Values from experiment

## Pb0.8Sr0.2Zr0.53Ti0.47O3 (ceramic, poled ceramic, along poling axis, constant stress, 298 K)
Measured results
static permittivity: 1257

## H2O (P63/mmc, ice Ih, 243.15 K)
Measured results
static permittivity: 104.1

## CoO (Fm-3m, rock salt, independent of frequency, 298 K)
Measured results
static permittivity: 13

## Al2O3 (ceramic, at 6 GHz, cylindrical cavity, 99% alumina, 298 K)
Measured results
static permittivity: 9.35

## KMnF3 (cubic, 300 K)
Measured results
static permittivity: 9.02

## Al2SiO5 (Pnma, sillimanite)
Measured results
static permittivity: 9.29

## LiNbO3 (small alternating voltage, along b, 298 K)
Measured results
static permittivity: 84

## Si (at 140 GHz, semi-insulating, 8e3 ohm cm)
Measured results
static permittivity: 11.7

## Ba4Nd8.33DyTi18O54 (ceramic, at 4.8 GHz)
Measured results
static permittivity: 78.6

## PbTiO3 (amorphous, film, sputtered on glass at 200 C, 298 K)
Measured results
static permittivity: 120

## Pb0.91La0.09(Zr0.65Ti0.35)0.9775O3 (film, perovskite, 0.1-100 kHz, 0.30 um fine-grained sol-gel film on platinised Si, 298 K)
Measured results
static permittivity: 200

## LiIO3 (point group 6, constant stress, in the basal plane)
Measured results
static permittivity: 12.5

## Mg(NH4)2(SO4)2(H2O)6 (third principal value, monoclinic crystal)
Measured results
static permittivity: 6.1

## LiNbO3 (along 163° from Y, rotated about X)
Measured results
static permittivity: 42.9

## Ca(Zr0.8Ti0.2)O3 (ceramic, microwave frequency)
Measured results
static permittivity: 49

## Si (high resistivity)
Measured results
static permittivity: 11.7